Values from experiment

Measurements on K2S2O8 (P1, at 589 nm, K4_1 type, greatest principal value) yield a refractive index of 1.5657. By experiment, one obtains for Ca9Al2V28O80(H2O)56 (I41/amd, at 589 nm, sherwoodite, in the basal plane) a refractive index of 1.765. By experiment, one obtains for V2O5 (film) a refractive index of 2.24. Measurements on SiO2 (at 589 nm, silica-ZSM-22, mean index, microporous framework) yield a refractive index of 1.415. Measurements on Ca2P2O7 (at 589 nm, monoclinic, greatest principal value) yield a refractive index of 1.605. By experiment, one obtains for NaAgS2O3(H2O) (at 589 nm, least principal value) a refractive index of 1.69. Measurements on LiB3O5 (at 1060 nm, middle principal value, 293 K) yield a refractive index of 1.59. By experiment, one obtains for KCl (at 300 nm, cubic, 298 K) a refractive index of 1.5455. By experiment, one obtains for Al2O3 (sapphire, millimetre wave, around 150 GHz, along c) a refractive index of 3.4. By experiment, one obtains for K2ZrSi6O15 (at 589 nm, dalyite, triclinic, middle principal value) a refractive index of 1.59. Measurements on Ca5(PO4)2SiO4 (at 589 nm, middle principal value) yield a refractive index of 1.636. By experiment, one obtains for Li2SO4(H2O) (at 589 nm, monoclinic, least principal value) a refractive index of 1.4615.